Laboratory data

Pb(Mg0.3333Nb0.6667)0.7Ti0.3O3 (ceramic, after DC poling) | experimental | longitudinal speed of sound 4470 m/s
ZnO | experimental | longitudinal speed of sound 6340 m/s
Na2CoGeO4 (orthorhombic, along [001]) | experimental | longitudinal speed of sound 5430 m/s
Mo | experimental | longitudinal speed of sound 6210 m/s